Measured properties

## Sm3Co11B4
Experimental results
magnetic order: ferromagnetic

## Fe7S8 (NiAs-related, ordered iron vacancies)
Experimental results
magnetic order: ferrimagnetic

## DyFeO3 (perovskite, below 3.5 K in weak fields; interpreted as helimagnetic)
Experimental results
magnetic order: antiferromagnetic

## Rb2NiF4
Experimental results
magnetic order: antiferromagnetic

## Mn0.98Cu0.02Sb (P63/mmc, powder, NiAs type)
Experimental results
magnetic order: ferromagnetic

## In0.93Mn0.07As (film, 30 nm layer on GaSb)
Experimental results
magnetic order: ferromagnetic

## MnO2 (tetragonal, rutile)
Experimental results
magnetic order: antiferromagnetic

## NaMnCl3 (ferromagnetic layers stacked antiferromagnetically, zero field)
Experimental results
magnetic order: antiferromagnetic

## ErRh4B4 (spins in basal plane, 0.07 K)
Experimental results
magnetic order: ferromagnetic

## CaFeO3 (charge disproportionated low-pressure phase)
Experimental results
magnetic order: antiferromagnetic

## TbRh2Si2 (4.2 K)
Experimental results
magnetic order: antiferromagnetic

## YbPdCu4 (F-43m, C15b (AuBe5 type))
Experimental results
magnetic order: ferromagnetic

## TbCo3FeB (2 K)
Experimental results
magnetic order: ferrimagnetic

## MnGe (P213, B20 (FeSi type))
Experimental results
magnetic order: antiferromagnetic

## CrSBr (bulk, ferromagnetic layers coupled antiferromagnetically)
Experimental results
magnetic order: antiferromagnetic

## Na2Co2TeO6
Experimental results
magnetic order: antiferromagnetic

## Li2IrO3 (C2/m, α, incommensurate counter-rotating)
Experimental results
magnetic order: antiferromagnetic

## La0.60Y0.07Ca0.33MnO3
Experimental results
magnetic order: ferromagnetic

## Fe0.5Ni0.5 (fcc)
Experimental results
magnetic order: ferromagnetic

## CeRhIn5 (P4/mmm, tetragonal)
Experimental results
magnetic order: antiferromagnetic

## Tb2Co7B3
Experimental results
magnetic order: ferrimagnetic

## YBaCuFeO5 (low Fe/Cu disorder, two coexisting collinear phases, 10 K)
Experimental results
magnetic order: antiferromagnetic

## (NH4)2CuBr4(H2O)2 (P42/mnm, K2CuCl4·2H2O type)
Experimental results
magnetic order: ferromagnetic

## GdS (AF2 structure, 4.2 K)
Experimental results
magnetic order: antiferromagnetic

## Sr0.8Ca0.2CoO3
Experimental results
magnetic order: ferromagnetic

## Nd2Co7B3
Experimental results
magnetic order: ferromagnetic

## Ba2Ni3N2 (orthorhombic)
Experimental results
magnetic order: antiferromagnetic

## PbMn0.5W0.5O3 (monoclinic perovskite, Mn(II)/W(VI) and Mn(III)/W(V) forms)
Experimental results
magnetic order: antiferromagnetic

## UAgCu4 (F-43m, AuBe5 type)
Experimental results
magnetic order: antiferromagnetic

## ScMn6Sn6 (P6/mmm, HfFe6Sn6 type, helical, ferromagnetic Mn (001) planes)
Experimental results
magnetic order: antiferromagnetic

## Tb5Si2Ge2 (P21/c, polycrystal, monoclinic Gd5Si2Ge2 type)
Experimental results
magnetic order: ferromagnetic

## Er0.75Tb0.25 (conical, helical basal plane component)
Experimental results
magnetic order: ferromagnetic